{"formula": "TeCl4", "source": "experimental", "cohesive energy [eV per atom]": 2.11}
{"formula": "Si", "source": "experimental", "cohesive energy [eV per atom]": 4.7}
{"formula": "NaH", "source": "experimental", "cohesive energy [eV per atom]": 1.98}
{"formula": "Yb (Fm-3m, fcc)", "source": "experimental", "cohesive energy [eV per atom]": 1.7}
{"formula": "K (sublimation enthalpy at 0 K, 0 K)", "source": "experimental", "cohesive energy [eV per atom]": 0.94144}
{"formula": "Yb (fcc)", "source": "experimental", "cohesive energy [eV per atom]": 1.6}
{"formula": "Al", "source": "experimental", "cohesive energy [eV per atom]": 3.2}
{"formula": "Ag (sublimation energy)", "source": "experimental", "cohesive energy [eV per atom]": 2.96}
{"formula": "Sm", "source": "experimental", "cohesive energy [eV per atom]": 2.11}
{"formula": "Nb (0 K)", "source": "experimental", "cohesive energy [eV per atom]": 7.57}
{"formula": "Pt (sublimation energy)", "source": "experimental", "cohesive energy [eV per atom]": 5.852}
{"formula": "Ga2Te3", "source": "experimental", "cohesive energy [eV per atom]": 3.04}
{"formula": "Au (Fm-3m, fcc)", "source": "experimental", "cohesive energy [eV per atom]": 3.81}
{"formula": "Nb (standard sublimation enthalpy)", "source": "experimental", "cohesive energy [eV per atom]": 7.6}
{"formula": "I2 (enthalpy of atomisation)", "source": "experimental", "cohesive energy [eV per atom]": 1.1065}
{"formula": "VC (Fm-3m, NaCl type)", "source": "experimental", "cohesive energy [eV per atom]": 6.93}
{"formula": "Ne (solid, sublimation energy at 0 K, 0 K)", "source": "experimental", "cohesive energy [eV per atom]": 0.0194}